Values from experiment

| composition | saturation moment per atom [μB], lab-measured |
|---|---|
| Fe0.49Rh0.51 (ferromagnetic phase, extrapolated to 27 C, 300 K) | 1.73 |
| Co (from saturation polarisation, 298 K) | 1.7 |
| Y2Co17 (hexagonal) | 1.41 |
| LuFeAl (P63/mmc, MgZn2 type) | 0.033 |
| GdCo2 (crystalline compound, 4.2 K) | 1.67 |
| Pr0.4Nd0.6Al2 (4.2 K) | 0.78 |
| MnBi (P63/mmc, NiAs type, extrapolated to 0 K, 0 K) | 1.98 |
| Sr2FeReO6 (I4/m, double perovskite) | 0.27 |
| Zr0.9Hf0.1Zn2 | 0.026 |
| GdAl2 (4.2 K) | 2.37 |
| Fe2.75Cr0.25Al0.5Si0.5 (spontaneous magnetisation, 10 K) | 1.05 |
| MnFe2O4 (spinel, 0 K) | 0.657 |
| PrFe10SiC0.5 (I41/amd, powder, BaCd11 type, 4.2 K) | 1.37 |
| Li1.1Fe0.7Ti1.2O4 (spinel, annealed, approximate) | 0.029 |
| Co (low temperature saturation) | 1.71 |
| Ba2Mn2Fe12O22 (Y-type hexagonal ferrite, 0 K) | 0.279 |